Values from experiment

Co2SiO4 (298 K) was studied experimentally, and its heat capacity equals 134 J/(mol K). As measured, Pt (298 K) is found to have a heat capacity of 27 J/(mol K). U (293 K) was studied experimentally, and its heat capacity equals 27 J/(mol K). Ti (hexagonal) was studied experimentally, and its heat capacity equals 25 J/(mol K). AlBr3 (298 K) was studied experimentally, and its heat capacity equals 101 J/(mol K). As measured, CaO is found to have a heat capacity of 43 J/(mol K). V (293 K) was studied experimentally, and its heat capacity equals 26 J/(mol K). As measured, PbCl2 (298.15 K) is found to have a heat capacity of 77 J/(mol K).